## Ni2Mn0.75Cu0.25Ga
Measured results
magnetic order: ferromagnetic

## Sr2CuO3
Measured results
magnetic order: antiferromagnetic

## Sr2VO4 (I4/mmm, powder, K2NiF4 type)
Measured results
magnetic order: antiferromagnetic

## MnZn3 (Pm-3m, α)
Measured results
magnetic order: antiferromagnetic

## ZnFe2O4 (spinel, bulk, below the Neel temperature)
Measured results
magnetic order: antiferromagnetic

## La0.4Sr0.6MnO3 (polycrystal, insulating)
Measured results
magnetic order: antiferromagnetic

## SrRu0.85Ti0.15O3 (polycrystal)
Measured results
magnetic order: ferromagnetic

## USb (NaCl type, type I)
Measured results
magnetic order: antiferromagnetic

## La2MnNiO6 (ordered perovskite)
Measured results
magnetic order: ferromagnetic

## BiCrO3 (perovskite)
Measured results
magnetic order: antiferromagnetic

## La(Fe0.88Si0.12)13 (Fm-3c, NaZn13 type)
Measured results
magnetic order: ferromagnetic

## MnO (rock salt)
Measured results
magnetic order: antiferromagnetic

## NaFeO2 (Pna21, β, weak ferromagnetic moment along b)
Measured results
magnetic order: antiferromagnetic

## La0.7Ca0.3MnO3 (perovskite)
Measured results
magnetic order: ferromagnetic

## Nd (at low temperature)
Measured results
magnetic order: antiferromagnetic

## KCrF4 (polycrystal, α)
Measured results
magnetic order: antiferromagnetic

## GdPd2Si2 (I4/mmm, ThCr2Si2 type)
Measured results
magnetic order: antiferromagnetic

## NaCoF3 (Pnma)
Measured results
magnetic order: antiferromagnetic

## Sm (hhc stacking)
Measured results
magnetic order: antiferromagnetic

## CrTe (P63/mmc, NiAs type)
Measured results
magnetic order: ferromagnetic

## PrBa2Cu3O7 (Pmmm, powder, orthorhombic, Pr moments; oxygen partly redistributed to O(5) site, for Pr)
Measured results
magnetic order: antiferromagnetic

## Y3Ga1.5Fe3.5O12 (Ia-3d, garnet)
Measured results
magnetic order: ferrimagnetic

## (Gd0.150Co0.850)0.846Mo0.154 (amorphous)
Measured results
magnetic order: ferrimagnetic

## Au2Mn (I4/mmm, polycrystal, tetragonal, helical, moments normal to c)
Measured results
magnetic order: antiferromagnetic